Values from experiment

Experiment gives Hg (solid) a melting point of -39 °C.
Experiments find that TaC has a melting point of 3880 °C.